Ce4O4S3 (precipitate in Ti alloy) | experimental | unit cell a = 6.851 Å, b = 14.529 Å, c = 3.958 Å
Rh0.808W0.192 (P63/mmc, hcp, quenched from 1200 C) | experimental | unit cell a = 2.708 Å, c = 4.328 Å
Ti4Pd (Pm-3n, A15) | experimental | unit cell a = 5.005 Å
Fe5Si3 (xifengite, hexagonal) | experimental | unit cell a = 6.759 Å, c = 4.72 Å
Fe2.91Si0.09O4 (Fd-3m, spinel) | experimental | unit cell a = 8.392 Å
DyCl3 (PuBr3 type) | experimental | unit cell a = 3.816 Å, b = 11.815 Å, c = 8.507 Å
SiO2 (Fd-3m, β-cristobalite, 1073 K) | experimental | unit cell a = 7.146 Å
Ir1.33V2.67 (Pm-3n, A15) | experimental | unit cell a = 4.794 Å
NbC0.783 | experimental | unit cell a = 4.454 Å
Pb6Ni9(TeO6)5 (hexagonal) | experimental | unit cell a = 10.259 Å, c = 13.554 Å
Mn3O4 (I41/amd, hausmannite (α, tetragonal distorted spinel), 298 K) | experimental | unit cell c = 9.433 Å
Cu2ZnGeS4 (tetragonal) | experimental | unit cell a = 5.345 Å
LiTe3 (P-3c1, trigonal) | experimental | unit cell a = 8.714 Å, c = 21.35 Å
ZrP2O7 (Pa-3, cubic) | experimental | unit cell a = 24.72 Å
CePdSn (TiNiSi type) | experimental | unit cell a = 7.541 Å, b = 4.705 Å, c = 7.984 Å
BaTiO3 (P4mm, powder, tetragonal perovskite, 298 K) | experimental | unit cell a = 3.998 Å, c = 4.033 Å